Measured properties

Y (isotropic aggregate, extrapolated to 0 K, averaged literature data, 0 K) by measurement -> shear modulus 27.75 GPa